{"formula": "Mn2O3 (cubic)", "source": "measured", "density [g/cm³]": 4.81}
{"formula": "Pt (native platinum)", "source": "measured", "density [g/cm³]": 21.45}
{"formula": "Mg (solid at melting point, approximate, 923 K)", "source": "measured", "density [g/cm³]": 1.65}
{"formula": "Al4C3 (given as specific gravity)", "source": "measured", "density [g/cm³]": 2.99}
{"formula": "MgAl2O4 (Fd-3m, spinel, natural spinel, 488 K)", "source": "measured", "density [g/cm³]": 3.561}
{"formula": "Al2O3 (ceramic, porosity below 2%)", "source": "measured", "density [g/cm³]": 3.98}
{"formula": "TiAl (P4/mmm, L1_0)", "source": "measured", "density [g/cm³]": 3.89}
{"formula": "Na3AlF6 (cryolite, specific gravity)", "source": "measured", "density [g/cm³]": 3}
{"formula": "K2(UO2)2(Si2O5)3(H2O)4 (Pnna, weeksite)", "source": "measured", "density [g/cm³]": 4.1}
{"formula": "Zn4(PO4)2(OH)2(H2O)3 (spencerite, specific gravity)", "source": "measured", "density [g/cm³]": 3.14}
{"formula": "Cu2S (P21/c, chalcocite, calculated from X-ray cell)", "source": "measured", "density [g/cm³]": 5.8}
{"formula": "Ta", "source": "measured", "density [g/cm³]": 16.55}